Laboratory data

formula	diffusion prefactor D0 (experimental) [cm²/s]
Si (for Si, 1373 to 1673 K)	560
Pt (for Fe, 1373 to 1673 K)	0.025